[experimental] H3AsO4(H2O)0.5 (orthorhombic): melting point = 36 °C
[experimental] NpF6: melting point = 53 °C
[experimental] Cu (99.9% pure): melting point = 1080 °C
[experimental] NaSn5Pb13SbTe20 (polycrystal, cubic): melting point = 888 °C
[experimental] InCl: melting point = 223 °C
[experimental] SiO2 (crystalline silica): melting point = 1710 °C
[experimental] K1.4Na2.6P2O7 (solid solution at melting-curve minimum): melting point = 875 °C
[experimental] MgO (Fm-3m, periclase, rock salt type): melting point = 2850 °C
[experimental] KCNS: melting point = 175 °C
[experimental] Ce3S4 (I-43d, Th3P4 type): melting point = 2100 °C
[experimental] Cr2O3 (approximate): melting point = 2260 °C
[experimental] WSi2 (tetragonal): melting point = 2160 °C
[experimental] GaI3: melting point = 211 °C
[experimental] HgCl2: melting point = 281 °C
[experimental] Fe2O3 (hematite): melting point = 1560 °C
[experimental] AgInP2Se6: melting point = 673 °C
[experimental] Th: melting point = 1730 °C
[experimental] NaAlGe3O8 (feldspar): melting point = 1070 °C
[experimental] In2ZnCl4: melting point = 200 °C
[experimental] ThCl4 (tetragonal): melting point = 770 °C
[experimental] Ni3Al (Pm-3m, L1_2): melting point = 1370 °C
[experimental] Li3TiCl6 (incongruent): melting point = 560 °C
[experimental] SrCdSnS4 (orthorhombic, congruent): melting point = 889 °C
[experimental] Fe3(PO4)2 (congruent): melting point = 1240 °C